Values from experiment

Sr(Gd0.5Ta0.5)O3 (ceramic, perovskite, microwave frequency) was studied experimentally, and its static permittivity equals 30.
LiNbO3 (eps33, clamped, along c) was studied experimentally, and its static permittivity equals 28.
As measured, GaAs (298 K) is found to have a static permittivity of 13.2.
Ba2DyZrO5.5 (Fm-3m, at 1 MHz) was studied experimentally, and its static permittivity equals 14.
Al2O3 (corundum, frequency printed as 10^10-10^13 Hz, in the basal plane, 298 K) was studied experimentally, and its static permittivity equals 9.3.
LaGaO3 (298 K) was studied experimentally, and its static permittivity equals 25.
ZnS (hexagonal, constant stress, in the basal plane) was studied experimentally, and its static permittivity equals 8.7.
As measured, Al2O3 (film, at 1 MHz, ALD film) is found to have a static permittivity of 7.9.
MgO (microwave to millimetre-wave) was studied experimentally, and its static permittivity equals 9.72.
ZrO2 was studied experimentally, and its static permittivity equals 25.
As measured, PbTiO3 (film, sputtered film on MgO substrate, preferred orientation) is found to have a static permittivity of 98.5.
Mg1.03Nb2O6 (ceramic, microwave frequency) was studied experimentally, and its static permittivity equals 21.